Laboratory data

composition & method & unit cell \\
\hline
Na (bcc, 293 K) & experiment & a = 4.29 Å \\
MnTe (P63mc, wurtzite, 298 K) & experiment & a = 4.48 Å, c = 7.32 Å \\
KAlSi2O6 (keatite type) & experiment & a = 7.43 Å, c = 9.98 Å \\
Mn (cubic) & experiment & a = 8.93 Å \\
Tb(Ti0.5Mo0.5)O4 (I41/a, scheelite) & experiment & a = 5.11 Å, c = 11.17 Å \\
CsAl(SO4)2(H2O)12 (alum) & experiment & a = 12.36 Å \\
Co0.9Ni0.1Cr2O4 (powder, spinel) & experiment & a = 8.33 Å \\
Ge5As2Te8 (trigonal) & experiment & a = 4.11 Å \\
Gd2Br2C2 & experiment & a = 7.03 Å, b = 3.84 Å, c = 9.87 Å \\
Rb2Ag2GeS4 (monoclinic) & experiment & c = 6.29 Å \\
TmNiSi2 (CeNiSi2 type) & experiment & a = 3.9 Å, b = 15.9 Å, c = 3.9 Å \\
Ca2Al2.75Mn0.25Si3O12(OH) (zoisite, synthetic, 298 K) & experiment & a = 16.18 Å, b = 5.58 Å, c = 10.04 Å \\